- Gd3Sc2Ga3O12: volume thermal expansion coefficient (measured) 22.5 10⁻⁶/K
- LiF (298 K): volume thermal expansion coefficient (measured) 103 10⁻⁶/K
- CaCO3 (calcite, 323 to 333 K): volume thermal expansion coefficient (measured) 14.47 10⁻⁶/K
- KCl (fcc, 300 K): volume thermal expansion coefficient (measured) 105 10⁻⁶/K
- Th (Fm-3m, α, fcc, from temperature slope of density, 298 K): volume thermal expansion coefficient (measured) 34.2 10⁻⁶/K
- Fe0.3Mg1.7SiO4 (olivine, 1073 K): volume thermal expansion coefficient (measured) 39 10⁻⁶/K
- Mg2SiO4 (Fd-3m, ringwoodite, 293 to 1023 K): volume thermal expansion coefficient (measured) 24.7 10⁻⁶/K
- CaFeSiO4 (Fe-monticellite, 673 K): volume thermal expansion coefficient (measured) 32 10⁻⁶/K